Laboratory data

By experiment, one obtains for Ni (β) a melting point of 1730 K.